Values from experiment

formula, source, resistivity [μΩ cm]
"Pd77Cu6Si17 (amorphous, metallic glass, 298 K)", measured, 85
W (80 K), measured, 0.606
"Zn (chemically pure, 273 K)", measured, 5.376
"Ni (annealed, 293 K)", measured, 7.24
Pd (wrought metal), measured, 9.93
"TiC (NaCl type, 298 K)", measured, 68
"Fe (α, bcc)", measured, 10.1
"Dy (hcp, 298 K)", measured, 100
"Re (wire grown from chloride vapour, 83 K)", measured, 4.94
W0.742Re0.258 (293 K), measured, 28.3
"Cd (near room temperature, 298 K)", measured, 6.83
"Cu2SnTe3 (conductivity, metallic conduction)", measured, 76.923
"Be (at standard temperature, along a)", measured, 3.13
"Fe0.923Si0.077 (4 wt% Si, 298 K)", measured, 60
"Cu0.903Zn0.097 (90 wt% Cu, 400 K)", measured, 4.63
Sm (273 to 293 K), measured, 90.9